Measured properties

According to lab measurements, Na2W2O7 (298 K) has a formation enthalpy of -575 kcal/mol. In the laboratory, Nb2N (hexagonal) shows a formation enthalpy of -61 kcal/mol. In the laboratory, Gd2O3 (body-centred cubic, 298.15 K) shows a formation enthalpy of -434 kcal/mol. In the laboratory, PrCl3(H2O)6 (298 K) shows a formation enthalpy of -688 kcal/mol. In the laboratory, RhO shows a formation enthalpy of -25 kcal/mol. In the laboratory, Sm(BrO3)3(H2O)9 (298 K) shows a formation enthalpy of -856 kcal/mol. In the laboratory, MnO (NaCl type, 298 K) shows a formation enthalpy of -92 kcal/mol. According to lab measurements, CaSiO3 (β-wollastonite) has a formation enthalpy of -391 kcal/mol. According to lab measurements, KBrO3 (298 K) has a formation enthalpy of -86 kcal/mol. In the laboratory, PtBr2 (298 K) shows a formation enthalpy of -23 kcal/mol. According to lab measurements, LiOH (298.15 K) has a formation enthalpy of -116 kcal/mol. In the laboratory, ReO2 (298 K) shows a formation enthalpy of -101 kcal/mol. According to lab measurements, TiB2.056C0.009N0.003 (298 K) has a formation enthalpy of -77 kcal/mol. According to lab measurements, Co(CNO)2 (cyanate, 298 K) has a formation enthalpy of -52 kcal/mol. In the laboratory, BaC2 (298 K) shows a formation enthalpy of -18 kcal/mol. In the laboratory, WO3 (distorted ReO3 type, 298 K) shows a formation enthalpy of -200 kcal/mol. According to lab measurements, H3PO3 has a formation enthalpy of -228 kcal/mol. According to lab measurements, CoF3 (298 K) has a formation enthalpy of -185 kcal/mol. In the laboratory, ZrO2 shows a formation enthalpy of -260 kcal/mol. According to lab measurements, Fe2O3(H2O) (298 K) has a formation enthalpy of -267 kcal/mol. According to lab measurements, ScF3 (298 K) has a formation enthalpy of -380 kcal/mol. According to lab measurements, In2O3 (298 K) has a formation enthalpy of -222 kcal/mol. In the laboratory, TiCl3 (α) shows a formation enthalpy of -165 kcal/mol. According to lab measurements, BaO has a formation enthalpy of -126 kcal/mol. In the laboratory, ThO2 (Fm-3m, fluorite, 298 K) shows a formation enthalpy of -293 kcal/mol. According to lab measurements, NH4Cl (solid, 291 K) has a formation enthalpy of -75 kcal/mol.